Values from experiment

Researchers measured CoBr2(H2O)6 (298 K) and found that its formation enthalpy is -2020 kJ/mol.
When SnO2 (cassiterite, 298 K) is measured, the formation enthalpy is -577.6 kJ/mol.